Reported measurements

| composition | formation enthalpy [kJ/mol], experimental |
|---|---|
| Na3As (298.15 K) | -205 |